Task: give the experimental result for NH4H2AsO4 (293 K).
Answer: elastic constant C44 6.7 GPa

Task: give the experimental result for Zr (P63/mmc, hcp, 298 K).
Answer: elastic constant C44 32 GPa

Task: give the experimental result for Ni (298 K).
Answer: elastic constant C44 124 GPa

Task: give the experimental result for Bi2Te3 (R-3m, 300 K).
Answer: elastic constant C44 27 GPa